Experimental results

formula & method & density [g/cm³] \\
\hline
Pb3Bi0.1Nb2O8.15 & experiment & 7.96 \\
K2Ca(SO4)2(H2O) (syngenite) & experiment & 2.603 \\
Na64Al64Si128O384(H2O)256 (Fd-3m, faujasite) & experiment & 1.92 \\
PrAs (Fm-3m, NaCl type) & experiment & 6.606 \\
NbS2Cl2 (C2/m, monoclinic, X-ray density) & experiment & 3.45 \\
CaPdF4 (I4/mcm, KBrF4 type) & experiment & 4.59 \\
Ca3Si2O7 (P21/c, rankinite, from X-ray cell) & experiment & 2.99 \\
Cu0.5Al2.5S4 (Fd-3m, spinel) & experiment & 3.06 \\
S (R-3, epsilon rhombohedral (S6 rings)) & experiment & 2.14 \\
Ir & experiment & 22.66 \\
Sb2Se3 (Pnma, orthorhombic) & experiment & 5.8 \\
Na4BeAlSi4O12Cl (I-4, tugtupite, X-ray density) & experiment & 2.34 \\
Hf (293 K) & experiment & 13.27 \\
(Mg0.48Fe0.52)2SiO4 (hortonolite) & experiment & 3.755 \\
BaCO3 (Pnma, witherite (aragonite type), calculated from X-ray cell) & experiment & 4.308 \\
BaCl2 (297 K) & experiment & 3.856 \\
CaSnO3 (perovskite type) & experiment & 5.572 \\
RbClO3 (293 K) & experiment & 3.184 \\
K3BAs2 (monoclinic, calculated from X-ray cell) & experiment & 2.468 \\
Fe (99.9+% purity) & experiment & 7.87 \\
SiO2 (amorphous, film, grown by dry O2 thermal oxidation) & experiment & 2.23 \\
UAl3 (cubic) & experiment & 6.8 \\
HfC (fcc) & experiment & 12.67 \\
HgIn2Se4 (I-4) & experiment & 6.2 \\
Ni0.9272Cr0.0728 (furnace-cooled from 1273 K, 293 K) & experiment & 8.87 \\
NbB2 (hexagonal) & experiment & 6.98 \\
ZnAl2O4 (Fd-3m, spinel, natural mineral, specific gravity) & experiment & 4.57 \\
ScB2 & experiment & 3.65 \\
Cu4SnS4 (β, orthorhombic, from X-rays) & experiment & 4.86 \\
Zn(H2O)4(N5)2(H2O)4 (205 K) & experiment & 1.669 \\
MgZn2 (P21/m, η', distorted Ni2In (B8_2) type, density from lattice constants, precipitate in Al-Zn-Mg alloy) & experiment & 4.34 \\
UAl4 & experiment & 6.06 \\